By experiment, one obtains for Na2S2O3(H2O)5 (solid) a heat capacity of 363 J/(mol K).

Measurements on Al2O3 (ceramic, dense alumina, approximate) yield a heat capacity of 81 J/(mol K).